Values from experiment

Ba2NiWO6 (perovskite, for Ni) by measurement -> ordered moment 2.3 μB
Nd2Fe13SiBH2.8 (P42/mnm, 8j2 site, for Fe, 2 K) by measurement -> ordered moment 2.9 μB
U2N2Se (P-3m1, for U, 4.2 K) by measurement -> ordered moment 2.2 μB
TbPd2Ge2 (for Tb) by measurement -> ordered moment 8.4 μB
YMnO3 (hexagonal YMnO3 type, for Mn) by measurement -> ordered moment 3.5 μB
NpRhGa5 (just above TN2, in the intermediate antiferromagnetic phase, for Np, along c) by measurement -> ordered moment 0.3 μB
UAsTe (I4/mmm, for U) by measurement -> ordered moment 1.29 μB
Fe3Al (Fm-3m, D03, A site, for Fe, 298 K) by measurement -> ordered moment 1.46 μB
BiCoO3 (P4mm, powder, tetragonal perovskite, for Co, 300 K) by measurement -> ordered moment 2.93 μB
NpFe2 (Fd-3m, for Fe) by measurement -> ordered moment 1.35 μB
CrPt (P4/mmm, CuAu (L1_0) type, for Cr, 298 K) by measurement -> ordered moment 2.24 μB
PrBa2Cu2.92Ga0.08O7 (powder, saturation, for Pr) by measurement -> ordered moment 0.76 μB